| compound | defect level above the valence band [eV], experimental |
|---|---|
| GaN (acceptor, one of five Zn levels, for Zn) | 1.42 |
| CdS (acceptor, for Cd vacancy) | 0.8 |
| Si (deep donor (0/+), tetrahedral interstitial site, for Fe, 95 K) | 0.375 |
| Sn (α, acceptor, for Mg) | 0.001 |
| GaN (donor, (+1/0) transition, C on N site, MOCVD p-type, for C) | 0.29 |
| Ge (acceptor, for Fe, 300 K) | 0.4 |
| Ge (lowest acceptor level, 0/- transition, for Au) | 0.15 |
| Si (metastable orthorhombic pair, interstitial Fe second-nearest neighbour to substitutional B; hole emission activation energy, for Fe-B pair) | 0.074 |
| InP (for Zn) | 0.048 |
| SiC (P63mc, 4H, acceptor, for B) | 0.29 |
| Ge (acceptor, impurity ionisation energy, for In) | 0.0112 |
| Si (acceptor, for In) | 0.164 |
| C (diamond, acceptor, heavily doped (2e17 cm-3 B), fit with microcanonical distribution including excited states, for B) | 0.32 |
| C (diamond, acceptor, approximate, for B) | 0.36 |
| Si (bistable pair, first configuration, for Cu-Au pair) | 0.32 |
| Si (0/+, interstitial Fe, for Fe-B pair) | 0.1 |
| Ge (first acceptor level, substitutional, for Au) | 0.15 |
| Ge (acceptor, upper of two levels, for vacancy-phosphorus pair) | 0.41 |
| AlN (polycrystal, acceptor, (-/0) transition, for Fe) | 3 |
| Si (donor, for Pt) | 0.3 |